{"formula": "KMnF3 (Pm-3m, perovskite, adiabatic, 298 K)", "source": "experimental", "bulk modulus [GPa]": 64.89}
{"formula": "IBi2Sr2CaCu2O8 (iodine-intercalated Bi2212, Birch-Murnaghan fit to compression data)", "source": "experimental", "bulk modulus [GPa]": 41.4}
{"formula": "YbInCu4 (300 K)", "source": "experimental", "bulk modulus [GPa]": 100}
{"formula": "MgCO3", "source": "experimental", "bulk modulus [GPa]": 117}